Experimental results

formula	bond length (lab-measured) [Å]
SnS (P213, π (cubic), three nearest S atoms, for Sn-S)	2.7
NH4SCN (P21/c, for S-C, 81 K)	1.649
FeS2 (Pnnm, marcasite, shorter of two distances, for Fe-S)	2.231
Pd5B2 (C2/c, Mn5C2 type, average of shortest distances, for Pd-B)	2.18